Q: What linear thermal expansion coefficient has been measured for WC (coating material)?
A: 3.8 10⁻⁶/K.

Q: What linear thermal expansion coefficient has been measured for Al2O3 (sapphire, derivative of smooth fit to measured expansion, along 59° from c axis, 2000 K)?
A: 11 10⁻⁶/K.

Q: What linear thermal expansion coefficient has been measured for Be2C (293 to 873 K)?
A: 10 10⁻⁶/K.

Q: What linear thermal expansion coefficient has been measured for SiC (P63mc, 6H)?
A: 4.9 10⁻⁶/K.

Task: give the experimental result for SiO2 (quartz (trigonal), along c, 298 K).
Answer: linear thermal expansion coefficient 7.4 10⁻⁶/K

Q: What linear thermal expansion coefficient has been measured for GdTaO4 (fergusonite, along a)?
A: 6.2 10⁻⁶/K.

Task: give the experimental result for Li0.25Mg2Al4.25Si4.75O18 (hexagonal cordierite (indialite structure), along c, 298 to 998 K).
Answer: linear thermal expansion coefficient -3.1 10⁻⁶/K

Q: What linear thermal expansion coefficient has been measured for Mg (273 to 373 K)?
A: 24 10⁻⁶/K.

Q: What linear thermal expansion coefficient has been measured for LiAlSiO4 (polycrystal, beta-eucryptite, 293 to 973 K)?
A: -8.6 10⁻⁶/K.

Q: What linear thermal expansion coefficient has been measured for AgCd (cubic, 298 K)?
A: 20 10⁻⁶/K.

Task: give the experimental result for NH4H2AsO4 (KDP type, mean over the temperature range investigated, in the basal plane).
Answer: linear thermal expansion coefficient 22 10⁻⁶/K

Task: give the experimental result for C (Fd-3m, diamond, 296.2 to 328 K).
Answer: linear thermal expansion coefficient 1.2 10⁻⁶/K

Task: give the experimental result for Al2O3 (polycrystal, 0 to 273 K).
Answer: linear thermal expansion coefficient 1.9 10⁻⁶/K

Q: What linear thermal expansion coefficient has been measured for Al2O3 (R-3c, sapphire, along 60 deg from c, 293 to 1273 K)?
A: 8.4 10⁻⁶/K.

Q: What linear thermal expansion coefficient has been measured for Zr2O(PO4)2 (powder, β, along c, 298 to 1273 K)?
A: 4.3 10⁻⁶/K.

Task: give the experimental result for Hg (solid, 150 K).
Answer: linear thermal expansion coefficient 41 10⁻⁶/K

Task: give the experimental result for CaSO4(H2O)2 (gypsum, along principal axis 1, 313 K).
Answer: linear thermal expansion coefficient 1.6 10⁻⁶/K

Q: What linear thermal expansion coefficient has been measured for Be (100 K)?
A: 1.3 10⁻⁶/K.

Task: give the experimental result for BaTh(VO4)2 (monoclinic, along c, 873 K).
Answer: linear thermal expansion coefficient 19 10⁻⁶/K

Task: give the experimental result for TiC (ceramic, 98% TiC, 293 to 1273 K).
Answer: linear thermal expansion coefficient 7.4 10⁻⁶/K

Task: give the experimental result for BaB2O4 (β, along a).
Answer: linear thermal expansion coefficient 4 10⁻⁶/K

Task: give the experimental result for SiO2 (low cristobalite, along a, 301 to 491 K).
Answer: linear thermal expansion coefficient 20 10⁻⁶/K

Q: What linear thermal expansion coefficient has been measured for CaFeSi2O6 (C2/c, hedenbergite, along a*, 297 to 1273 K)?
A: 4.8 10⁻⁶/K.

Q: What linear thermal expansion coefficient has been measured for Al2O3 (ceramic, 99.5% Al2O3, 73 to 298 K)?
A: 3.4 10⁻⁶/K.